In the laboratory, Si3N4 (ceramic, β) shows a thermal conductivity of 20.93 W/(m K).